Experimental results

Measurements on Cd3As2 (film, approximate, low-temperature plateau, evaporated 2 um film, Hall) yield an electron mobility of 0.25 m²/(V s).
Measurements on Bi (along binary, 80 K) yield an electron mobility of 56 m²/(V s).
By experiment, one obtains for Si (intrinsic material) an electron mobility of 0.14 m²/(V s).
By experiment, one obtains for Hg0.786Cd0.214Te (9.7e+13 carriers per cm³, n-type, bulk electrons separated from interface electrons, Hall, 100 K) an electron mobility of 7.7 m²/(V s).
By experiment, one obtains for ZnS (293 K) an electron mobility of 0.014 m²/(V s).
Measurements on Ge (n-type, 77 K) yield an electron mobility of 4 m²/(V s).
Measurements on HgSe (1.1e+18 carriers per cm³, Hall, 300 K) yield an electron mobility of 1.2 m²/(V s).
By experiment, one obtains for Ge (300 K) an electron mobility of 0.36 m²/(V s).
Measurements on InAs (film, LPE film, Pb gettered, 77 K) yield an electron mobility of 9.1 m²/(V s).
Measurements on Cd0.22Hg0.78Te (4.8e+14 carriers per cm³, n-type, untreated, 77 K) yield an electron mobility of 14 m²/(V s).
Measurements on Hg0.76Cd0.24Te (film, 2e+15 carriers per cm³, n-type, Bi-doped, 200 C Hg-saturated anneal, Hall, 77 K) yield an electron mobility of 7.3 m²/(V s).
Measurements on InAs (highest observed, 300 K) yield an electron mobility of 2 m²/(V s).
Measurements on InAs (polycrystal, n-type, 473 K) yield an electron mobility of 1 m²/(V s).
Measurements on Ge (high purity, 77 K) yield an electron mobility of 3.6 m²/(V s).
Measurements on Si (Fd-3m, diamond, intrinsic, 77 K) yield an electron mobility of 2.1 m²/(V s).
Measurements on HgSe (unintentionally doped) yield an electron mobility of 2.2 m²/(V s).
Measurements on GaAs (semi-insulating, undoped, from mixed-conduction analysis, Hall, 298 K) yield an electron mobility of 0.61 m²/(V s).
By experiment, one obtains for HgTe0.4Se0.6 (F-43m, polycrystal, 8.5e+17 carriers per cm³, zincblende, Hall, 373 K) an electron mobility of 0.91 m²/(V s).